Laboratory data

[experimental] Mg2Si0.4Sn0.6 (polycrystal, Sb-doped; from T3 term counting one oscillator per formula unit, calorimetric): Debye temperature = 247 K
[experimental] Si (from T^3 range at low temperature, calorimetric): Debye temperature = 640 K
[experimental] KCl (Fm-3m, NaCl structure, low-temperature limit, elastic, 0 K): Debye temperature = 236 K
[experimental] Ne (solid, Debye fit where heat capacity is half the Dulong-Petit value, calorimetric): Debye temperature = 63 K
[experimental] Li (from Cv at this temperature, calorimetric, 300 K): Debye temperature = 430 K
[experimental] Cu (from elastic constants extrapolated to 0 K, elastic): Debye temperature = 351 K
[experimental] Hg (solid, Debye fit to specific heat over the temperature range, calorimetric, 31 to 232 K): Debye temperature = 97 K
[experimental] LaF3: Debye temperature = 392 K
[experimental] Mg (hexagonal): Debye temperature = 330 K
[experimental] HfNbReTiZr (Im-3m, bcc, calorimetric): Debye temperature = 255 K
[experimental] Gd (calorimetric): Debye temperature = 160 K
[experimental] Mo (calorimetric): Debye temperature = 423 K
[experimental] Na (bcc, 298 K): Debye temperature = 155 K
[experimental] Hf (P63/mmc, hcp): Debye temperature = 252 K
[experimental] Fe (for T near half the Debye temperature, calorimetric): Debye temperature = 460 K
[experimental] Re (low-temperature value): Debye temperature = 430 K